Values from experiment

SiC (ceramic, α, pressureless-sintered dense commercial ceramic) by measurement -> Poisson's ratio 0.18
V by measurement -> Poisson's ratio 0.35
Al23O27N5 (ceramic, AlON) by measurement -> Poisson's ratio 0.24
H2O (ice, typical rounded value, mostly static laboratory tests) by measurement -> Poisson's ratio 0.33
Y2O3 (ceramic, Raytran yttria) by measurement -> Poisson's ratio 0.29
Se (hexagonal, isotropic average of single-crystal elastic constants) by measurement -> Poisson's ratio 0.27
InP (F-43m) by measurement -> Poisson's ratio 0.3
MgAl2O4 (polycrystal, spinel, 293 K) by measurement -> Poisson's ratio 0.26